{"formula": "NaSb(OH)6 (P42/n, mopungite, calculated from X-ray cell)", "source": "experimental", "density [g/cm³]": 3.264}
{"formula": "Zn0.73Mg0.16Mn0.08Fe0.99(SO4)2.04(OH)0.82(H2O)7 (P21/c, zincobotryogen, natural crystal, microprobe composition)", "source": "experimental", "density [g/cm³]": 2.266}
{"formula": "Mg2(CO3)(OH)2(H2O)3 (C2/m, artinite)", "source": "experimental", "density [g/cm³]": 2.033}
{"formula": "MnFeO3 (bixbyite)", "source": "experimental", "density [g/cm³]": 4.945}
{"formula": "CuInTe2 (298 K)", "source": "experimental", "density [g/cm³]": 6.02}
{"formula": "Tm (given as specific gravity)", "source": "experimental", "density [g/cm³]": 9.314}
{"formula": "Nd2S3 (orthorhombic)", "source": "experimental", "density [g/cm³]": 5.5}
{"formula": "U3Si2 (tetragonal, theoretical density)", "source": "experimental", "density [g/cm³]": 12.2}
{"formula": "Y3Fe5O12 (Ia-3d, garnet)", "source": "experimental", "density [g/cm³]": 5.169}
{"formula": "Co(NH3)5(S2O3)Cl(H2O) (Pnma)", "source": "experimental", "density [g/cm³]": 1.87}
{"formula": "PuC (crystalline density, substoichiometric in carbon)", "source": "experimental", "density [g/cm³]": 13.58}
{"formula": "Eu2Si2O7 (powder, type E (orthorhombic), 293 K)", "source": "experimental", "density [g/cm³]": 5.22}
{"formula": "Mg57Cu34Nd9 (amorphous)", "source": "experimental", "density [g/cm³]": 4.1}
{"formula": "Cu9Ag5HgS8 (balkanite, synthetic, directly measured)", "source": "experimental", "density [g/cm³]": 6.318}
{"formula": "NaNO3 (R-3c, nitratine, specific gravity)", "source": "experimental", "density [g/cm³]": 2.25}
{"formula": "SmAlO3 (perovskite)", "source": "experimental", "density [g/cm³]": 7.18}
{"formula": "Al2O3 (polycrystal, α, FP fibre, 20 um diameter)", "source": "experimental", "density [g/cm³]": 3.95}
{"formula": "SiC (ceramic, dense)", "source": "experimental", "density [g/cm³]": 3.2}
{"formula": "CuErPbS3 (orthorhombic, calculated from X-ray cell)", "source": "experimental", "density [g/cm³]": 6.9}
{"formula": "Tb (293 K)", "source": "experimental", "density [g/cm³]": 8.3}
{"formula": "NaBe(OH)Si3O7 (epididymite)", "source": "experimental", "density [g/cm³]": 2.548}
{"formula": "Gd4O4Se3 (directly measured density)", "source": "experimental", "density [g/cm³]": 7.35}
{"formula": "CdCO3 (R-3c, calcite type)", "source": "experimental", "density [g/cm³]": 4.96}
{"formula": "SrDy2S4 (Pnma, CaFe2O4 type)", "source": "experimental", "density [g/cm³]": 5.29}
{"formula": "NdB4 (tetragonal, theoretical density from lattice)", "source": "experimental", "density [g/cm³]": 5.83}
{"formula": "Yb0.08Y0.92Al3(BO3)4", "source": "experimental", "density [g/cm³]": 3.844}
{"formula": "Li2ZnSnS4 (orthorhombic, calculated from X-ray cell)", "source": "experimental", "density [g/cm³]": 3.173}
{"formula": "S (Pnnm, S12 (orthorhombic))", "source": "experimental", "density [g/cm³]": 2.036}
{"formula": "InCl2 (orthorhombic)", "source": "experimental", "density [g/cm³]": 3.62}
{"formula": "Nb2O5 (Pbam, T (orthorhombic))", "source": "experimental", "density [g/cm³]": 5.236}
{"formula": "Ca10Si18O46(H2O)18 (P-1, okenite, calculated from X-ray cell)", "source": "experimental", "density [g/cm³]": 2.302}
{"formula": "Sn (specific gravity 60/60 F, 289 K)", "source": "experimental", "density [g/cm³]": 7.31}